Experimental results

- AgI: heat of fusion (experimental) 8.8 kJ/mol
- Au: heat of fusion (experimental) 12.01 kJ/mol
- H2O (ice, at normal melting point): heat of fusion (experimental) 6.007 kJ/mol
- Cd (P63/mmc, hcp (A3)): heat of fusion (experimental) 6.4 kJ/mol
- NaCl: heat of fusion (experimental) 28.28 kJ/mol
- Rb2Si2O5: heat of fusion (experimental) 54.39 kJ/mol
- UO2: heat of fusion (experimental) 76 kJ/mol
- Cu2O (cubic): heat of fusion (experimental) 64 kJ/mol
- MgSiO3: heat of fusion (experimental) 75.3 kJ/mol
- S: heat of fusion (experimental) 1.72 kJ/mol
- KBO2 (R-3c): heat of fusion (experimental) 31.38 kJ/mol
- InI3: heat of fusion (experimental) 21.3 kJ/mol